## Cr3Te4
Experimental results
magnetic order: ferromagnetic

## Ni2MnIn (Fm-3m, L2_1, collinear)
Experimental results
magnetic order: ferromagnetic